In the laboratory, Ti (293 K) shows a thermal conductivity of 15.5 W/(m K).
According to lab measurements, Ga (along a, 150 K) has a thermal conductivity of 44 W/(m K).
In the laboratory, Hf (P63/mmc, A3, 293 K) shows a thermal conductivity of 23.8 W/(m K).
According to lab measurements, Y3Al5O12 (ceramic, 298 K) has a thermal conductivity of 10.7 W/(m K).
According to lab measurements, Cu (polycrystal, computed from measured diffusivity, 573 K) has a thermal conductivity of 372 W/(m K).
According to lab measurements, Pu (δ, 598 K) has a thermal conductivity of 10.97 W/(m K).
According to lab measurements, W2B5 (approximate value, 1073 K) has a thermal conductivity of 25.9 W/(m K).
According to lab measurements, Te (hexagonal, along a, 250 K) has a thermal conductivity of 2.5 W/(m K).